{"formula": "ZnO (298 K)", "source": "experimental", "band gap [eV]": 3.3}
{"formula": "GeS (Pnma, B16)", "source": "experimental", "band gap [eV]": 1.77}